Reported measurements

- YVO3 (G-type, low-temperature phase below T_N1): magnetic order (experimental) antiferromagnetic
- La0.5Ca0.5MnO3 (polycrystal, perovskite, charge/orbital-ordered state, zero field): magnetic order (experimental) antiferromagnetic
- NaMnGe2O6 (pyroxene): magnetic order (experimental) antiferromagnetic
- Nd2NiCrO6 (hydrothermal, orthorhombic, from room-temperature hysteresis, 298 K): magnetic order (experimental) ferromagnetic